| composition | refractive index, measured |
|---|---|
| K2Co(SO4)2(H2O)6 (at 434 nm, monoclinic, greatest principal value) | 1.5105 |
| ZrO2 (film, at 550 nm, substrate at 30 C, porous film) | 1.97 |
| Fe3(OH)2(Si2O5)2 (at 589 nm, least principal value) | 1.586 |
| TiO2 (film, at 640 nm, 140 nm thick, substrate at 250 C) | 2.31 |
| Ca2SiO4 (P21/c, at 589 nm, β (larnite), monoclinic, greatest principal value) | 1.736 |
| Ge10As40Se50 (amorphous, at 3000 nm) | 2.6263 |
| C (diamond, type II, infrared) | 2.38 |
| PbCO3 (at 589 nm, least principal value) | 1.804 |